composition & method & unit cell \\
\hline
NiSi (polycrystal, MnP structure, 298 K) & experiment & a = 5.177 Å, b = 3.325 Å, c = 5.616 Å \\
Sm2SnS5 (orthorhombic) & experiment & c = 3.895 Å \\